Experimental results

When Na2B4O7 (anhydrous) is measured, the melting point is 741 °C.

When Be (hcp) is measured, the melting point is 1280 °C.

Researchers measured In2Sb4Te3 (incongruent) and found that its melting point is 553 °C.

Researchers measured MnTe2 (Pa-3, pyrite, incongruent (peritectic)) and found that its melting point is 735 °C.

Researchers measured TiRu (Pm-3m, B2, congruent, approximate) and found that its melting point is 2130 °C.

Researchers measured LiNbO3 (congruent composition) and found that its melting point is 1255 °C.

When BeO is measured, the melting point is 2565 °C.

Researchers measured Na2(SO4)0.368(CO3)0.632 (minimum melting point of solid solution series) and found that its melting point is 828 °C.

When MnSiO3 (rhodonite) is measured, the melting point is 1274 °C.

Researchers measured TbB6 (Pm-3m, cubic, CsCl type) and found that its melting point is 2340 °C.

Researchers measured Cr (film, electroplated hard chromium) and found that its melting point is 1890 °C.

When TaB2 (approximate) is measured, the melting point is 3100 °C.